formula	Young's modulus (measured) [GPa]
Cu0.706Zn0.294 (polycrystal, 70 Cu, 30 Zn by weight, grain size 0.070 mm)	110
SiO2 (amorphous, fused silica, 298 K)	73